Experiments find that Na2B4O7 (β, triclinic) has a formation enthalpy of -786.4 kcal/mol.
Experiments find that NaF (298 K) has a formation enthalpy of -135.94 kcal/mol.
Experiment gives ErCl3 (298 K) a formation enthalpy of -237.69 kcal/mol.
Experiments find that Eu(BrO3)3(H2O)9 (298 K) has a formation enthalpy of -823.4 kcal/mol.
Experiments find that MoO3 (298 K) has a formation enthalpy of -174 kcal/mol.
Experiments find that SiC (α, hexagonal, 298 K) has a formation enthalpy of -17.1 kcal/mol.
Experiment gives NbB2 (298 K) a formation enthalpy of -59 kcal/mol.
Experiment gives HgS (298 K) a formation enthalpy of -12.9 kcal/mol.